Q: What Néel temperature has been measured for YbPd (Pm-3m, polycrystal, CsCl type)?
A: 1.9 K.

Task: give the experimental result for CaMn7O12 (trigonal quadruple perovskite, helical order).
Answer: Néel temperature 90 K

Q: What Néel temperature has been measured for Ca2Mn2O5?
A: 350 K.

Q: What Néel temperature has been measured for HgBa2Ca4Cu5O12 (underdoped, three inner CuO2 layers)?
A: 290 K.

Q: What Néel temperature has been measured for Bi0.6Ca0.4MnO3 (Pnma, orthorhombic perovskite, approximate, from broad magnetization maximum)?
A: 150 K.

Q: What Néel temperature has been measured for Mn0.38Pd0.62?
A: 493 K.

Task: give the experimental result for FeO (cubic (fcc)).
Answer: Néel temperature 198 K

Q: What Néel temperature has been measured for URu2Si2 (hidden-order transition; antiferromagnetism not directly seen by NMR at ambient pressure)?
A: 17.5 K.

Q: What Néel temperature has been measured for NaFePO4 (Pnma, olivine)?
A: 50 K.

Task: give the experimental result for Dy.
Answer: Néel temperature 179 K

Q: What Néel temperature has been measured for Na2NiInF7?
A: 9 K.

Q: What Néel temperature has been measured for CePd2Ga (Pnma, YPd2Si type, approximate value)?
A: 3 K.